Measured properties

Measurements on NbC0.73 (Fm-3m, B1, 300 K) yield a unit cell of a = 4.442 Å.
By experiment, one obtains for Ca10(PO4)6(OH)2 (hydroxyapatite) a unit cell of a = 9.432 Å, c = 6.881 Å.
By experiment, one obtains for Na2Hg3Si2Se8 (tetragonal) a unit cell of a = 9.135 Å, c = 9.464 Å.
By experiment, one obtains for Na2SnSe3 (orthorhombic) a unit cell of c = 12.519 Å.
By experiment, one obtains for Mn2O3 (orthorhombically distorted bixbyite, Pcab setting, 298 K) a unit cell of a = 9.412 Å.
Measurements on TiC yield a unit cell of a = 4.33 Å.
By experiment, one obtains for Cu1.70Cd0.05Te (hexagonal, second hexagonal phase, seen between about 300 and 500 C) a unit cell of a = 8.28 Å, c = 7.256 Å.
Measurements on BaNdGaO4 (beta-K2SO4 related) yield a unit cell of a = 9.951 Å, b = 7.137 Å, c = 5.854 Å.